Reported measurements

- La2C3 (I-43d, powder, prepared from LaC1.52 feed): unit cell (experimental) a = 8.803 Å
- CoP3Si3: unit cell (experimental) a = 5.848 Å, b = 5.702 Å, c = 12.75 Å